Experimental results

Task: give the experimental result for Cd (residual resistivity subtracted, 80 K).
Answer: resistivity 1.7 μΩ cm

Task: give the experimental result for Ni (Fm-3m, fcc, 293 K).
Answer: resistivity 6.93 μΩ cm

Task: give the experimental result for Na (73 K).
Answer: resistivity 0.605 μΩ cm

Q: What resistivity has been measured for Hg (solid, along c, 100 K)?
A: 6.48 μΩ cm.

Task: give the experimental result for Al (pure, 293 K).
Answer: resistivity 2.7 μΩ cm

Q: What resistivity has been measured for Cs (273 K)?
A: 17.9 μΩ cm.

Task: give the experimental result for Be (P63/mmc, hcp).
Answer: resistivity 3 μΩ cm

Task: give the experimental result for Pt0.903Mo0.097.
Answer: resistivity 64 μΩ cm